- Pd (Fm-3m, fcc): Poisson's ratio (measured) 0.39
- Ni (220 K): Poisson's ratio (measured) 0.29
- Ti (polycrystal, 99.4 wt.% purity): Poisson's ratio (measured) 0.36
- Ni (fcc): Poisson's ratio (measured) 0.31